Measured properties

Measurements on VSi2 (polycrystal, 1373 K) yield a thermal conductivity of 0.274 W/(cm K).

By experiment, one obtains for ZnS (CVD material) a thermal conductivity of 0.17 W/(cm K).

By experiment, one obtains for As (grey, 300 K) a thermal conductivity of 0.502 W/(cm K).

By experiment, one obtains for GaAs0.15Sb0.85 (lattice part, hot pressed, 300 K) a thermal conductivity of 0.055 W/(cm K).

By experiment, one obtains for Mo (2000 K) a thermal conductivity of 0.88 W/(cm K).

By experiment, one obtains for Ga0.55In0.45As (polycrystal, 700 K) a thermal conductivity of 0.032 W/(cm K).

By experiment, one obtains for W (2500 K) a thermal conductivity of 1.07 W/(cm K).

By experiment, one obtains for Al2O3 (R-3c, sapphire, typical value) a thermal conductivity of 0.4 W/(cm K).

By experiment, one obtains for Cu (898 K) a thermal conductivity of 3.52 W/(cm K).

By experiment, one obtains for InAs (lattice part, 300 K) a thermal conductivity of 0.273 W/(cm K).

Measurements on Cr (1400 K) yield a thermal conductivity of 0.588 W/(cm K).

By experiment, one obtains for BaF2 (370 K) a thermal conductivity of 0.105 W/(cm K).

By experiment, one obtains for Fe (1000 K) a thermal conductivity of 0.33 W/(cm K).

By experiment, one obtains for Al2O3 (R-3c, corundum, along a, 315.6 K) a thermal conductivity of 0.302 W/(cm K).

By experiment, one obtains for Y3Al5O12 (Ia-3d, garnet, 298 K) a thermal conductivity of 0.129 W/(cm K).

By experiment, one obtains for BeO a thermal conductivity of 2.08 W/(cm K).

Measurements on Ti (400 K) yield a thermal conductivity of 0.204 W/(cm K).

By experiment, one obtains for W (293 K) a thermal conductivity of 1.75 W/(cm K).

By experiment, one obtains for Au (76 K) a thermal conductivity of 3.5 W/(cm K).

By experiment, one obtains for LaB6 (ceramic, hot-pressed, 92.2% dense, 2000 K) a thermal conductivity of 0.4 W/(cm K).

By experiment, one obtains for Cu (99.999% pure, 273 K) a thermal conductivity of 4 W/(cm K).

By experiment, one obtains for C (Fd-3m, diamond, type II) a thermal conductivity of 20 W/(cm K).

By experiment, one obtains for Zn (P63/mmc, hcp, in the basal plane) a thermal conductivity of 1.24 W/(cm K).

Measurements on Zr (70 K) yield a thermal conductivity of 0.403 W/(cm K).